formula	thermal conductivity (experimental) [W/(m K)]
W (solid at melting point, 3695 K)	95
BeO (100 K)	419
Al2O3 (R-3c, corundum, along a)	31
KY(WO4)2 (along b, 298 K)	2.7
Mg2Sn (polycrystal, lattice part, Sb-doped n-type, 298 K)	5
Cu (polycrystal, hard-drawn wire, 373 K)	380
Al2O3 (ceramic, 1673 K)	5.4
Fe (α, bcc, 300 K)	80